Reported measurements

By experiment, one obtains for CrO3 a heat of fusion of 15.77 kJ/mol.
By experiment, one obtains for Ag (fcc) a heat of fusion of 10.89 kJ/mol.